Experimental results

| compound | Young's modulus [GPa], measured |
|---|---|
| NbN (film, sputtered, mixed fcc and hcp phases, 298 K) | 354 |
| Al (polycrystal) | 70.63 |
| Al2O3 (density 3950 kg/m3, read from graph, 298 K) | 395 |
| Pt | 157.19 |
| Ce (γ) | 30 |
| Ti0.62Nb0.17Zr0.21 (Im-3m, polycrystal, β (bcc)) | 52.4 |
| NaCl (Fm-3m, rock salt, along [100]) | 39.5 |
| Fe (isotropic) | 208 |
| Nd | 37.95 |
| In (tetragonal) | 10.8 |
| Cu0.71Zn0.29 (polycrystal, 70-30 brass) | 110 |
| NaCl | 36.1 |